Experiments find that Zn2Fe(PO4)2(H2O)4 (at 589 nm, phosphophyllite, greatest principal value) has a refractive index of 1.621. Experiments find that Na2Fe2Al(PO4)3 (P21/c, at 589 nm, wyllieite, natural mineral with minor Mn, Mg, Ca, middle principal value) has a refractive index of 1.691. Experiment gives ZnSiF6(H2O)6 (at 656 nm, along c) a refractive index of 1.3938. Experiment gives Na2B4O7(H2O)5 (at 589 nm) a refractive index of 1.461. Experiments find that Sb2S3 (at 589 nm, stibnite, orange light, near D line, along b) has a refractive index of 3.41. Experiment gives NaClO4 (Cmcm, at 589 nm, orthorhombic (H0_1), greatest principal value) a refractive index of 1.472. Experiment gives BaB2O4 (β, along c) a refractive index of 1.5555. Experiment gives RbIn(SO4)2(H2O)3 (at 589 nm, least principal value) a refractive index of 1.534. Experiments find that ZnSe (at 620 nm) has a refractive index of 2.599. Experiment gives As2S3 (amorphous, at 1529.6 nm) a refractive index of 2.438. Experiments find that RbCl (at 488 nm) has a refractive index of 1.5. Experiment gives MgF2 (mid-range infrared, rounded) a refractive index of 1.35. Experiments find that Se (amorphous, at 589.3 nm, glassy) has a refractive index of 2.98. Experiments find that SrAlF4(OH)(H2O) (at 589 nm, tikhonenkovite, least principal value) has a refractive index of 1.452. Experiment gives Ca5(PO4)3F (fluorapatite, synthetic, approximate value, in the basal plane) a refractive index of 1.633. Experiments find that KNbO3 (orthorhombic mm2, least principal value) has a refractive index of 2.167. Experiments find that SiO2 (quartz, visible range) has a refractive index of 1.55. Experiment gives Na0.8Ca0.2Al1.2Si2.8O8 (at 589 nm, plagioclase (oligoclase), least principal value) a refractive index of 1.539. Experiments find that ZnCl2 (at 589 nm, hexagonal, in the basal plane, 298 K) has a refractive index of 1.681. Experiments find that Te (at 10600 nm, interpolated between measured wavelengths, in the basal plane) has a refractive index of 4.794. Experiments find that Mn7Al4(SO4)2(OH)22(H2O)8 (at 589 nm, shigaite, in the basal plane) has a refractive index of 1.546. Experiment gives ZnS (at 10000 nm) a refractive index of 2.2007. Experiments find that Ca2V2O7(H2O)2.5 (at 589 nm, least principal value) has a refractive index of 1.78. Experiment gives Al2O3 (at 400 nm, in the basal plane, 298 K) a refractive index of 1.7866.